compound, source, elastic constant C66 [GPa]
"CaCO3 (aragonite, 298 K)", measured, 42.74
MnF2 (100 K), measured, 76.52
(NH4)2SO4, measured, 10.3
"MgSiO3 (perovskite, adiabatic, 298 K)", measured, 147
"Na0.47Ca0.53Al1.53Si2.47O8 (plagioclase, natural An53, finely twinned, treated as monoclinic, X=a Y=b Z=c*)", measured, 37
Bi (301 K), measured, 19.4
CaMoO4 (tetragonal), measured, 45
NH4H2PO4, measured, 6.08
"NaMgF3 (perovskite, 298 K)", measured, 50
Ca6Al2(SO4)3(OH)12(H2O)26 (ettringite), measured, 6.6
Ti44Al56, measured, 77
"SrMoO4 (tetragonal, 298 K)", measured, 42
LiNbO3 (R3c), measured, 72.8
"Mg0.845Fe0.155SiO3 (bronzite (orthopyroxene), 84.5 percent MgSiO3)", measured, 79
"LiTaO3 (constant field, 298 K)", measured, 98
"Sn (tetragonal, 298 K)", measured, 23.8
"TiO2 (P42/mnm, rutile, 293 K)", measured, 194
Ti, measured, 35
"Be3Al2Si6O18 (P6/mcc, beryl, adiabatic)", measured, 91
"ZnO (P63mc, wurtzite)", measured, 44
KH2PO4 (tetragonal), measured, 6.3
ZnO, measured, 44.25
"Ni2SiO4 (olivine, 298 K)", measured, 78
"Fe2SiO4 (fayalite, 360 K)", measured, 56.02